Experimental results

[experimental] Cr (polycrystal, average high-angle boundary, free energy, 1673 K): grain-boundary energy = 0.92 J/m²
[experimental] Cu (Fm-3m, fcc, coherent twin boundary): grain-boundary energy = 0.021 J/m²
[experimental] Au (coherent twin boundary, 1273 K): grain-boundary energy = 0.015 J/m²
[experimental] Zn (probably a special boundary, 433 K): grain-boundary energy = 0.26 J/m²